Values from experiment

U2N3 (α, body-centred cubic) | lab-measured | density 11 g/cm³
Mg1.90Fe0.10SiO4 (Pnma, forsterite, X-ray density, 293 K) | lab-measured | density 3.3 g/cm³
Nb5Si3 (tetragonal) | lab-measured | density 7.2 g/cm³
BaSO4 (barite, printed as specific gravity) | lab-measured | density 4.5 g/cm³
CsHgNdSe3 (orthorhombic, calculated from X-ray cell, 153 K) | lab-measured | density 6.2 g/cm³
TiBe12 (I4/mmm, D2b) | lab-measured | density 2.2 g/cm³
Cu (solid at the melting point) | lab-measured | density 8.3 g/cm³
BaAl12O19 (293 K) | lab-measured | density 3.6 g/cm³